Task: give the experimental result for Co3Se4 (Fd-3m, at 400 nm, bornhardtite).
Answer: reflectance 41.3 %

Q: What reflectance has been measured for Ir (at 124 nm)?
A: 17.5 %.

Task: give the experimental result for FeS2 (at 420 nm, pyrite).
Answer: reflectance 40 %

Task: give the experimental result for Pt (at 619.9 nm).
Answer: reflectance 66.4 %